W by measurement -> transverse speed of sound 2910 m/s
SN (slower transverse mode, along [102]) by measurement -> transverse speed of sound 1350 m/s
GaP (F-43m, zincblende, polarised along [110], along [111], 300 K) by measurement -> transverse speed of sound 3466 m/s
Al (Fm-3m, fcc, 293 K) by measurement -> transverse speed of sound 3100 m/s
Pr (P63/mmc, α-La type (dhcp)) by measurement -> transverse speed of sound 1410 m/s
Cr2AlC (211 MAX phase) by measurement -> transverse speed of sound 4770 m/s
Bi2Te2.7Se0.3 (polycrystal) by measurement -> transverse speed of sound 1507.9 m/s
Mn by measurement -> transverse speed of sound 3280 m/s
Zn4Si2O7(OH)2(H2O) (hemimorphite, single observed shear mode, near a-b plane; along = direction cosines, along [-0.303,0.953,-0.025], 298 K) by measurement -> transverse speed of sound 2600 m/s
Al2O3 (sapphire, polarized parallel to c, along a) by measurement -> transverse speed of sound 5850 m/s
Al2O3 (ceramic, 99.8% Al2O3, 0.2% MgO, 96% dense, 293 K) by measurement -> transverse speed of sound 6200 m/s
Ti3AlCN (312 MAX phase) by measurement -> transverse speed of sound 5514 m/s
Ca3TaGa3Si2O14 (langasite type, quasi-shear, along Y axis [10-10]) by measurement -> transverse speed of sound 2991 m/s
W (Im-3m, bcc) by measurement -> transverse speed of sound 2840 m/s
Ni (unmagnetised, soft, 293 K) by measurement -> transverse speed of sound 2929 m/s
Fe (293 K) by measurement -> transverse speed of sound 3224 m/s